Experimental results

[measured] FeTiO3 (ilmenite, Fe2+, natural ilmenite in ore, for Fe): quadrupole splitting = 0.66 mm/s
[measured] FeO(OH) (α, for Fe, 405 K): quadrupole splitting = 0.6 mm/s
[measured] FeTiO3 (ilmenite, natural lunar ilmenite within regolith, for Fe): quadrupole splitting = 0.65 mm/s
[measured] Mg0.8Zn0.2Fe2O4 (Fd-3m, spinel, octahedral B site, magnetic sextet, for Fe, 78 K): quadrupole splitting = 0.02 mm/s
[measured] Fe(NO3)3(H2O)9 (for Fe, 298 K): quadrupole splitting = 0.4 mm/s
[measured] AuCl (liquid helium temperature, for Au): quadrupole splitting = 4.5 mm/s
[measured] SnO (red, for Sn): quadrupole splitting = 2.2 mm/s
[measured] FeN0.116 (martensite, Fe site, 2nd neighbour of N, for Fe, 80 K): quadrupole splitting = 0.12 mm/s